Measured properties

Q: What linear thermal expansion coefficient has been measured for AlN (crucible material)?
A: 5.7 10⁻⁶/K.

Task: give the experimental result for LuAlO3 (perovskite, approximate average of literature data, along c, 298 K).
Answer: linear thermal expansion coefficient 5 10⁻⁶/K

Q: What linear thermal expansion coefficient has been measured for BeAl2O4 (chrysoberyl, along b, 273 to 373 K)?
A: 6 10⁻⁶/K.

Task: give the experimental result for MgAg (500 K).
Answer: linear thermal expansion coefficient 23.3 10⁻⁶/K